Experimental results

| compound | activation energy of diffusion [eV], measured |
|---|---|
| InP (for Fe, 873 to 973 K) | 3.4 |
| Ge (for O) | 2.1 |
| NaCl (Zn2+ impurity, limit of all impurity ions paired with vacancies, for Zn) | 0.52 |
| CdS (for S, 1023 to 1323 K) | 2.4 |
| FeO (wustite, iron-deficient Fe1-yO, at constant oxygen pressure, composition varies with temperature, for Fe) | 1.8 |
| Fe (bcc, for N) | 0.78 |
| YIn3 (Pm-3m, Cu3Au type, jump-frequency activation enthalpy, Cd tracer on In sublattice, for Cd) | 1.4 |
| Zr0.70Y0.30O1.85 (self-diffusion, for O) | 1.3 |
| Sm2O3 (for O, 973 to 1273 K) | 0.92 |
| Ni (for Si) | 2.8 |
| Ta (α, for H, 273 to 433 K) | 0.15 |
| CsI (for I, 678 to 833 K) | 1.3 |